compound, source, melting point [°C]
NaBr, experimental, 760
Se (red), experimental, 144
"ZrC0.83 (cubic, congruent, maximum of the system)", experimental, 3420
Na2SiO3 (congruent), experimental, 1080
ZrB2 (hexagonal), experimental, 3240
ClF2PtF6, experimental, 171
Cs2S6, experimental, 185
"GaAs (approximate, under arsenic vapour pressure)", experimental, 1240